{"formula": "Al2O3 (R-3c, trigonal)", "source": "experimental", "unit cell": "a = 4.79 Å, c = 12.99 Å"}
{"formula": "LaB6 (simple cubic)", "source": "experimental", "unit cell": "a = 4.16 Å"}
{"formula": "Ag2BaGeSe4 (orthorhombic)", "source": "experimental", "unit cell": "b = 7.26 Å"}
{"formula": "Ag1.55Cu0.45S (cubic, form I, 573 K)", "source": "experimental", "unit cell": "a = 6.11 Å"}
{"formula": "CoSbS (marcasite type, ordered, mineral costibite, 298 K)", "source": "experimental", "unit cell": "c = 3.61 Å"}
{"formula": "MnS2 (Pa-3, pyrite, 294 K)", "source": "experimental", "unit cell": "a = 6.1 Å"}
{"formula": "CaFe2As2 (orthorhombic)", "source": "experimental", "unit cell": "a = 5.53 Å"}
{"formula": "C16.6ZnCl2 (stage 3 graphite intercalation compound, c-axis identity period (layer repeat))", "source": "experimental", "unit cell": "c = 16.29 Å"}